composition & method & zone-centre LO phonon [meV] \\
\hline
Al0.3Ga0.7As (GaAs-like mode) & experiment & 34.8 \\
ZnO (P63mc, wurtzite, E1) & experiment & 74.8 \\
TlCl (4 K) & experiment & 21.7 \\
TlCl (Pm-3m, CsCl type) & experiment & 21.7 \\
GaSb (F-43m, zincblende) & experiment & 28.7 \\
GaP & experiment & 50.2 \\
InAs (300 K) & experiment & 30.2 \\
GaN (P63mc, wurtzite, E1 (LO perpendicular)) & experiment & 92.5 \\
Ga0.3In0.7Sb (polycrystal, 300 K) & experiment & 26.5 \\
CdS (approximate value) & experiment & 38 \\
AgCl & experiment & 23 \\
ZnSe (90 to 250 K) & experiment & 31.7 \\
CdS (300 K) & experiment & 36.8 \\
In0.53Ga0.47As (GaAs-like mode) & experiment & 34 \\
AlAs (F-43m, film, zincblende, polycrystalline film, n-type 1e16 cm-3, 300 K) & experiment & 49.8 \\
CdTe (F-43m, zincblende, approximate) & experiment & 21 \\
GaP (573 K) & experiment & 49.2 \\
BN (F-43m, zincblende) & experiment & 161.7 \\
CdTe (300 K) & experiment & 21.2 \\
InP (low temperature) & experiment & 43 \\
In0.53Ga0.47As & experiment & 32 \\
InAs (film, from phonon replica of acceptor-bound exciton, 1.4 K) & experiment & 30.05 \\
Hg0.788Cd0.212Te (HgTe-like mode) & experiment & 17.1 \\
PbTe (Fm-3m, rock-salt, 4 K) & experiment & 14.1 \\